Values from experiment

Researchers measured UNiSi2 (CeNiSi2 type) and found that its magnetic order is ferromagnetic.
When Pt3Co is measured, the magnetic order is ferromagnetic.